Experimental results

| composition | reflectance [%], lab-measured |
|---|---|
| Cu2FeSnS4 (I-42m, at 700 nm, stannite, R1, lower of two polarised values, natural mineral) | 26 |
| FeTiO3 (R-3, at 600 nm, ilmenite, minimum) | 18 |